[measured] Pb0.83Sn0.17Te (Fm-3m, NaCl structure, L-point valley, band-edge mass, longitudinal): electron mass = 0.14 m_e
[measured] InSb (approximate): electron mass = 0.01 m_e
[measured] SnO2 (along a): electron mass = 0.3 m_e
[measured] Cd3As2 (300 K): electron mass = 0.05 m_e
[measured] Si (rounded, normal to (100) surface, two-fold valleys, longitudinal): electron mass = 0.9 m_e
[measured] Si (Fd-3m, diamond cubic, conductivity, 300 K): electron mass = 0.26 m_e
[measured] InSb (2.4e+18 carriers per cm³, n-type, degenerate, at the Fermi level, at 28 kOe): electron mass = 0.038 m_e
[measured] CuCl (F-43m, zinc blende): electron mass = 0.42 m_e
[measured] GaAs (bare band-edge mass, polaron effect removed, near room temperature, 298 K): electron mass = 0.0636 m_e
[measured] ZnO: electron mass = 0.29 m_e
[measured] AlSb (approximate): electron mass = 0.3 m_e
[measured] SnO2 (film, 2.7e+20 carriers per cm³, F-doped, 0.96% F:Sn, optical mass, 298 K): electron mass = 0.34 m_e
[measured] PbSe (band curvature, transverse, 298 K): electron mass = 0.05 m_e
[measured] SiC (X-point minimum, n-type, photon energy 3.15 meV, longitudinal): electron mass = 0.667 m_e
[measured] Ge (L-point valley, longitudinal): electron mass = 1.59 m_e
[measured] Te (at photon energy 44.3 meV, nonparabolic band, in the basal plane, 300 K): electron mass = 0.167 m_e
[measured] GaSb (F-43m, zincblende, band edge): electron mass = 0.041 m_e
[measured] ZnS (zincblende and wurtzite not distinguished, 300 K): electron mass = 0.27 m_e
[measured] Ga0.5In0.5Sb (polycrystal, 1e+18 carriers per cm³, n-type, 300 K): electron mass = 0.039 m_e
[measured] Ge (band curvature mass, longitudinal, 298 K): electron mass = 1.588 m_e
[measured] CdS (P63mc, wurtzite, nearly isotropic): electron mass = 0.2 m_e
[measured] GaN (hexagonal): electron mass = 0.22 m_e
[measured] CuInSe2 (I-42d, chalcopyrite, 300 K): electron mass = 0.09 m_e
[measured] InN0.022As0.978 (film, 2.8e+18 carriers per cm³, 298 K): electron mass = 0.058 m_e